Values from experiment

formula	bulk modulus (experimental) [GPa]
CaO (Fm-3m, rocksalt, adiabatic)	114
BN (t-BN)	17.5
Th (298 K)	53.94
NaCl (Fm-3m, rock salt, isothermal, from single-crystal elastic constants, 298 K)	23.99
Cr2O3 (R-3c, eskolaite, isothermal)	238
BN (P63mc, wurtzite, 300 K)	400
Pt60Ni15P25 (amorphous, 298 K)	202
RbI	11.3
Mg2SiO4 (spinel, adiabatic, Voigt-Reuss-Hill average, 298 K)	184
NiO (bunsenite, isothermal)	199
AgCl (calculated from measured elastic constants, 295 K)	43.4
TiO2 (tetragonal, Reuss value from single-crystal elastic constants, 293 K)	210.6